Ba2NaNb5O15 (constant stress, at 1 kHz, along c) by measurement -> static permittivity 41.8
BaTiO3 (ceramic, 298 K) by measurement -> static permittivity 1500
SiO2 (amorphous, at 60 Hz to 100 MHz) by measurement -> static permittivity 3.8
Ca5Nb2TiO12 (ceramic, at 3.7 GHz) by measurement -> static permittivity 48
Ba4.2Nd9.2Ti18O54 (ceramic, near 3 GHz) by measurement -> static permittivity 87
CaNa(PO3)3 (at 1 kHz, fibre) by measurement -> static permittivity 8
TiO2 (P42/mnm, ceramic, rutile, at 1 MHz, 297 K) by measurement -> static permittivity 96
LiFe5O8 (spinel, microwave material, real part) by measurement -> static permittivity 15
NiO (above 100 kHz, 298 K) by measurement -> static permittivity 12
Ge (at 9.37 GHz, 300 K) by measurement -> static permittivity 16.6
LiH3(SeO3)2 (monoclinic, along a, 298 K) by measurement -> static permittivity 29
Ba(Zn0.3167Nb0.6333Ga0.025Ta0.025)O3 (ceramic, at 2.9 GHz) by measurement -> static permittivity 38
BaTiO3 (ceramic, poled piezoelectric ceramic, eps33 along poling axis) by measurement -> static permittivity 1700
Sm2O3 (at 0.5 to 1.5 MHz, 293 K) by measurement -> static permittivity 18.4
NaNO2 (orthorhombic, along a) by measurement -> static permittivity 6.8
InSb (at high frequency) by measurement -> static permittivity 17.7